TlMg is a metallic conductor, and has no band gap. The accepted value for the band gap of Tl4SiS4 is around 2.2 eV.